Experimental results

NH4MnF4 (powder, weak ferromagnetism below TN) by measurement -> Néel temperature 10 K
GeFe2O4 (normal spinel) by measurement -> Néel temperature 11 K